Values from experiment

- Pt (for H, 573 to 973 K): diffusion prefactor D0 (lab-measured) 0.006 cm²/s
- Fe (Fm-3m, γ (fcc), for C, 1173 to 1323 K): diffusion prefactor D0 (lab-measured) 0.15 cm²/s
- CaF2 (for F, 633 to 943 K): diffusion prefactor D0 (lab-measured) 0.00011 cm²/s
- U (γ, for Ni, 1050 to 1350 K): diffusion prefactor D0 (lab-measured) 0.00054 cm²/s
- Ta (for Ta): diffusion prefactor D0 (lab-measured) 0.12 cm²/s
- Fe0.9Ni0.1 (for Fe, 1223 to 1473 K): diffusion prefactor D0 (lab-measured) 0.5 cm²/s
- Pd0.6Ag0.4 (foil not annealed, for D): diffusion prefactor D0 (lab-measured) 0.0025 cm²/s
- Ni33.3Zr66.7 (amorphous, for Pb): diffusion prefactor D0 (lab-measured) 8e+08 cm²/s
- Nb0.20Ti0.80 (polycrystal, for U, 1173 to 1673 K): diffusion prefactor D0 (lab-measured) 0.26 cm²/s
- Si (interstitial diffusion, for Co, 973 to 1373 K): diffusion prefactor D0 (lab-measured) 0.0009 cm²/s
- Co0.89Ni0.11 (polycrystal, paramagnetic region, for Ni, 1417 to 1570 K): diffusion prefactor D0 (lab-measured) 0.17 cm²/s
- Mo (for C, 2053 to 2243 K): diffusion prefactor D0 (lab-measured) 0.034 cm²/s
- Si (intrinsic doping, inert-ambient term, for B, 1113 to 1473 K): diffusion prefactor D0 (lab-measured) 24 cm²/s
- Si (interstitial diffusion, for Fe, 1073 to 1343 K): diffusion prefactor D0 (lab-measured) 0.00095 cm²/s
- Si (for Fe): diffusion prefactor D0 (lab-measured) 0.008 cm²/s
- SrTiO3 (for O, 1123 to 1773 K): diffusion prefactor D0 (lab-measured) 5.2e-06 cm²/s
- Ta (bcc, high-temperature Arrhenius regime, for D): diffusion prefactor D0 (lab-measured) 0.00046 cm²/s
- Al0.97Ag0.03 (chemical interdiffusion coefficient, for Ag, 773 to 868 K): diffusion prefactor D0 (lab-measured) 1.5 cm²/s
- Ge (diamond, intrinsic, for Ge, 808 to 1177 K): diffusion prefactor D0 (lab-measured) 13.6 cm²/s
- Mo (bulk self-diffusion, from surface step fluctuations, for Mo): diffusion prefactor D0 (lab-measured) 0.4 cm²/s
- Ti (polycrystal, β, higher-energy term of two listed, for Fe, 1173 to 1873 K): diffusion prefactor D0 (lab-measured) 2.7 cm²/s
- Si (Fd-3m, diamond, representative literature value, for Si): diffusion prefactor D0 (lab-measured) 500 cm²/s
- Ti (polycrystal, β, high-energy term of two-exponential fit, for Fe, 1193 to 1923 K): diffusion prefactor D0 (lab-measured) 15 cm²/s
- PbS (n-type, 1e18 cm-3 excess Pb, for S, 773 to 1023 K): diffusion prefactor D0 (lab-measured) 1.69e-06 cm²/s
- Al (for H): diffusion prefactor D0 (lab-measured) 0.16 cm²/s
- Ag (dilute impurity, for Cd): diffusion prefactor D0 (lab-measured) 0.454 cm²/s
- Si (interstitial Fe, for Fe, 303 to 1473 K): diffusion prefactor D0 (lab-measured) 0.0013 cm²/s
- Si (intrinsic diffusion, average of several experimental sources, for P): diffusion prefactor D0 (lab-measured) 3.19 cm²/s
- Nb (for O): diffusion prefactor D0 (lab-measured) 0.0042 cm²/s
- TiC0.887 (for C, 1723 to 2553 K): diffusion prefactor D0 (lab-measured) 45.44 cm²/s
- BaO (in Ba vapour, via oxygen vacancies, for O, 1073 to 1573 K): diffusion prefactor D0 (lab-measured) 2500 cm²/s
- Al (polycrystal, for Hg, 718 to 862 K): diffusion prefactor D0 (lab-measured) 15.3 cm²/s